Reported measurements

| formula | mean surface energy [J/m²], experimental |
|---|---|
| Ti (1573 K) | 1.94 |
| Al (at melting point) | 1.08 |
| W (2273 K) | 2.8 |
| Cr (in argon, 1873 K) | 2.39 |